Measured properties

formula, source, Pockels coefficient [pm/V]
"KNbO3 (at 632.8 nm, orthorhombic mm2, r33, unclamped)", measured, 63
"Pb0.86La0.14(Zr0.3Ti0.7)0.965O3 (ceramic, effective linear coefficient r_c, poled)", measured, 112
"Pb0.88La0.12(Zr0.4Ti0.6)0.97O3 (ceramic, r_c)", measured, 120
"LiNbO3 (at 633 nm, r33, near-stoichiometric composition)", measured, 38
"NH4H2PO4 (at 546 nm, tetragonal, r63, unclamped)", measured, 8.6
"Gd2(MoO4)3 (orthorhombic, r33, unclamped)", measured, 0.12
"SiO2 (at 633 nm, α-quartz, r11, adiabatic, about 10 kHz)", measured, 0.48
"GaAs (at 1060 nm, r41, low frequency)", measured, 1.1